Measured properties

| composition | diffusion prefactor D0 [cm²/s], experimental |
|---|---|
| Fe (γ (fcc), for C) | 0.1 |
| ZrSiO4 (I41/amd, zircon, 4He, natural, radiation dose 1.2e16 alpha/g, for He, along c) | 111 |
| Fe (γ, for Cr) | 0.22 |
| Si (doubly negative vacancy term, at n = ni, for P) | 44 |
| Al (for Li) | 4.5 |
| NaCl (for Na) | 3.1 |
| Ge (for P) | 3.3 |
| Fe0.794Al0.206 (polycrystal, for Fe) | 32 |
| Cu2O (polycrystal, for Zn, 1173 to 1323 K) | 0.00052 |
| Co2SiO4 (for O) | 85 |
| Fe2O3 (for O) | 1e+11 |
| Si3N4 (amorphous, for Na) | 4.3e-08 |